{"formula": "RbI (Fm-3m, NaCl structure, for I)", "source": "lab-measured", "vacancy migration energy [eV]": 1.6}
{"formula": "GaAs (activation energy of As vacancy diffusivity, for As)", "source": "lab-measured", "vacancy migration energy [eV]": 1.3}
{"formula": "Cd (hcp)", "source": "lab-measured", "vacancy migration energy [eV]": 0.3}
{"formula": "C (diamond, neutral vacancy, for C)", "source": "lab-measured", "vacancy migration energy [eV]": 2.3}
{"formula": "KCl (cation vacancy, migration enthalpy, for K)", "source": "lab-measured", "vacancy migration energy [eV]": 0.79}
{"formula": "Si (high resistivity, V0 charge state)", "source": "lab-measured", "vacancy migration energy [eV]": 0.45}
{"formula": "Al (fcc)", "source": "lab-measured", "vacancy migration energy [eV]": 0.59}
{"formula": "Al (effective migration energy, zone-refined)", "source": "lab-measured", "vacancy migration energy [eV]": 0.55}
{"formula": "Cu (Fm-3m, fcc)", "source": "lab-measured", "vacancy migration energy [eV]": 0.71}
{"formula": "Au (fcc)", "source": "lab-measured", "vacancy migration energy [eV]": 0.78}
{"formula": "NaF (anion vacancy, for F)", "source": "lab-measured", "vacancy migration energy [eV]": 1.46}
{"formula": "MgO (from magnesium vacancy diffusivity, for Mg)", "source": "lab-measured", "vacancy migration energy [eV]": 2.29}
{"formula": "FeO (wüstite, Fe-deficient Fe1-yO, activation enthalpy of vacancy diffusion, independent of y, for Fe)", "source": "lab-measured", "vacancy migration energy [eV]": 1.2055}
{"formula": "RbCl (cation vacancy, for Rb)", "source": "lab-measured", "vacancy migration energy [eV]": 0.54}
{"formula": "KCl (enthalpy at elevated temperatures, for K)", "source": "lab-measured", "vacancy migration energy [eV]": 0.67}
{"formula": "Si (doubly positive vacancy, low-resistivity p-type)", "source": "lab-measured", "vacancy migration energy [eV]": 0.33}
{"formula": "Zn", "source": "lab-measured", "vacancy migration energy [eV]": 0.4}
{"formula": "AgBr (for Ag)", "source": "lab-measured", "vacancy migration energy [eV]": 0.34}
{"formula": "Zn", "source": "lab-measured", "vacancy migration energy [eV]": 0.5}
{"formula": "Si (neutral vacancy V0)", "source": "lab-measured", "vacancy migration energy [eV]": 0.45}
{"formula": "GaAs (activation energy of vacancy diffusion, for Ga)", "source": "lab-measured", "vacancy migration energy [eV]": 2.1}
{"formula": "NaCl (for Na)", "source": "lab-measured", "vacancy migration energy [eV]": 0.68}
{"formula": "Mo (Im-3m, bcc, deduced from annealing stage III after irradiation)", "source": "lab-measured", "vacancy migration energy [eV]": 1.29}
{"formula": "NaCl (for Cl)", "source": "lab-measured", "vacancy migration energy [eV]": 0.86}